Values from experiment

| composition | melting point [°C], experimental |
|---|---|
| B | 2150 |
| Y3Al5O12 (garnet) | 1950 |
| Na2Si2O5 (high-temperature form) | 874 |
| VSi2 (hexagonal) | 1680 |
| GeSe2 (hexagonal) | 740 |
| CaAl12O19 (incongruent) | 1850 |
| Zn3P2 (tetragonal) | 1160 |
| TaN (hexagonal) | 3090 |
| MoCl4 | 317 |
| Li6.4Cd4.8Sn4Se16 (orthorhombic, congruent) | 787 |
| Cd3B7O12.65S0.85 (cubic boracite, incongruent) | 990 |
| LiMnO4(H2O)3 | 105 |
| Sb2Te4Ge (incongruent, peritectic) | 615 |
| W | 3386 |
| CsHF2 (tetragonal) | 170 |
| ThO2 | 3267 |
| BaAl2O4 | 1830 |
| Y2SiO5 (Ce-doped) | 1980 |
| K2UO4 (orthorhombic) | 1620 |
| NbN | 2570 |
| PbTe (Fm-3m, sodium chloride structure) | 923 |
| MnSi | 1270 |
| KSbCl6 (β, incongruent) | 402 |
| TiN (in hydrogen) | 2947 |
| PbTiO3 | 1290 |
| AsCl3 | -19.8 |
| Na2S4 | 300 |
| Ti3Al (ordered DO19 phase only below 1100 C) | 1600 |
| MnSe0.9S0.1 (minimum of melting curve, composition approximate) | 1510 |
| Ga2I4 | 211 |
| Nb | 2458 |
| Al2O3 (ceramic, alumina) | 2030 |